Task: give the experimental result for Pb0.7Ca0.3TiO3 (film, epitaxial (001) sputtered film on Pt/MgO, along c).
Answer: static permittivity 290

Q: What static permittivity has been measured for KCl?
A: 4.5.

Task: give the experimental result for KNbO3 (orthorhombic perovskite, clamped, polar axis, along c, 295 K).
Answer: static permittivity 24

Q: What static permittivity has been measured for Ba4Nd6.533Bi2.8Ti18O54 (ceramic, at microwave frequencies)?
A: 103.

Q: What static permittivity has been measured for Ba2Ti9O20 (ceramic, microwave frequency, EDTA-gel method, sintered 1275 C/3 h)?
A: 38.

Task: give the experimental result for MgF2 (P42/mnm, rutile, along c).
Answer: static permittivity 4.8

Q: What static permittivity has been measured for LiIO3 (α, clamped, along a, 253 K)?
A: 7.9.

Task: give the experimental result for AlN (P63mc, wurtzite, 300 K).
Answer: static permittivity 9.1

Task: give the experimental result for CoNb2O6 (component 33, at 5-500 kHz, 298 K).
Answer: static permittivity 33

Q: What static permittivity has been measured for B (R-3m, β-rhombohedral, in the basal plane)?
A: 12.

Task: give the experimental result for BaTiO3 (ceramic, poled, free (constant stress), along c, 298 K).
Answer: static permittivity 1700

Q: What static permittivity has been measured for Pb(Zr0.525Ti0.472Fe0.003)O3 (ceramic, eps33 at constant stress, along poling axis, along c)?
A: 820.

Q: What static permittivity has been measured for Al2O3?
A: 10.

Task: give the experimental result for Gd2O3 (film, approximate, epitaxial single-crystal film on GaAs).
Answer: static permittivity 10

Task: give the experimental result for HgS (synthetic crystal, along c, 300 K).
Answer: static permittivity 24

Q: What static permittivity has been measured for Si3N4 (bulk)?
A: 9.4.

Task: give the experimental result for SrTiO3 (polycrystal, at 1 kHz, 298 K).
Answer: static permittivity 176

Task: give the experimental result for BaTiO3 (tetragonal, [111]-poled multidomain, 7 um domains, constant stress, along [111], 298 K).
Answer: static permittivity 2760

Task: give the experimental result for ZrTiO4 (ceramic).
Answer: static permittivity 40

Task: give the experimental result for Al2O3 (ceramic, 99.5% alumina, at 9 GHz).
Answer: static permittivity 10

Task: give the experimental result for PbS.
Answer: static permittivity 175

Q: What static permittivity has been measured for Pb(Mg0.3333Nb0.6667)0.7Ti0.3O3 (poled along plate thickness, (100) plate, along [100])?
A: 6570.

Q: What static permittivity has been measured for Nd2O3 (film, thermally deposited)?
A: 10.

Q: What static permittivity has been measured for ZnGa2O4 (Fd-3m, ceramic, spinel, at 9 GHz, depends on ceramic density)?
A: 9.8.

Task: give the experimental result for CoNb2O6 (eps11, at 5-500 kHz, along a, 298 K).
Answer: static permittivity 18

Q: What static permittivity has been measured for BaTiO3 (ceramic, sintered commercial hydrothermal powder, second grade, not fully dense, 293 K)?
A: 3750.

Task: give the experimental result for ZrSiO4 (zircon, at 75 cm wavelength (400 MHz), in the basal plane).
Answer: static permittivity 13

Task: give the experimental result for PbSe (approximate).
Answer: static permittivity 280

Q: What static permittivity has been measured for (NH4)2BeF4 (at 100 kHz, in the basal plane, 293 K)?
A: 8.8.

Task: give the experimental result for BaTiO3 (constant stress, [111]-poled, engineered domains, domain size 15 um, along [111]).
Answer: static permittivity 2850

Task: give the experimental result for Si3N4 (P31c, α, at 1 MHz).
Answer: static permittivity 9.4

Q: What static permittivity has been measured for MnWO4 (tensor component 11, at 5-500 kHz, along a, 298 K)?
A: 19.